Ag2Mo3Te3O16 is known to have a forbidden gap of 2.85 eV.

It takes 0.08 eV to lift an electron across the forbidden gap of Ag2SnTe3.